- Fe0.866Si0.134 (α (bcc)): pressure derivative of the bulk modulus (measured) 4.3
- H (solid): pressure derivative of the bulk modulus (measured) 7.3